Task: give the experimental result for Al2O3 (ceramic, substrate ceramic, density 3.61 g/cm3).
Answer: thermal conductivity 25 W/(m K)

Q: What thermal conductivity has been measured for C (graphite, pyrolytic graphite heat-treated at 3250 C, approximate maximum, in the basal plane, 120 K)?
A: 3000 W/(m K).

Task: give the experimental result for Ga (along a, 273.2 K).
Answer: thermal conductivity 41 W/(m K)

Task: give the experimental result for Ga (orthorhombic, 293 K).
Answer: thermal conductivity 40 W/(m K)